Experiment gives GaAs (hole trap, n-type, for dislocation) a defect level below the conduction band of 1.1 eV.
Experiment gives SiC (P63mc, film, 4H, donor, assigned to Si site, for N) a defect level below the conduction band of 0.1 eV.
Experiment gives GaAs (donor, for Se, 300 K) a defect level below the conduction band of 0.0061 eV.
Experiment gives GaAs (F-43m, zincblende, donor, Ga site, for Si) a defect level below the conduction band of 0.0058 eV.